Some typical values of the band gap are 1.88 eV for bismuth sulfobromide and 0 eV for Bi4Rh.